When Yb2GeSe4 (monoclinic) is measured, the monoclinic angle β is 108 °. Researchers measured PbTeF6 (powder, monoclinic) and found that its monoclinic angle β is 102 °. When TlSmTe2 (monoclinic) is measured, the monoclinic angle β is 111 °. Researchers measured LaMo5O8 (powder) and found that its monoclinic angle β is 109 °. Researchers measured Hg4Cl2O2 (monoclinic) and found that its monoclinic angle β is 144 °. When RhBi2 (arsenopyrite, 298 K) is measured, the monoclinic angle β is 118 °. When (UO2)(MoO4)(H2O)4 (umohoite) is measured, the monoclinic angle β is 99 °. Researchers measured RbAl0.68Fe0.32BP2O8(OH) (monoclinic, 100 K) and found that its monoclinic angle β is 103 °. When Na6Sn2S7 (monoclinic) is measured, the monoclinic angle β is 110 °. Researchers measured ZrO2 (monoclinic) and found that its monoclinic angle β is 99 °. Researchers measured Rb3BAs2 (monoclinic) and found that its monoclinic angle β is 111 °. When MgDy4S7 (Y5S7 type) is measured, the monoclinic angle β is 106 °.